In the laboratory, BaF2 (at luminescence peak, 220/300 nm) shows a refractive index of 1.5.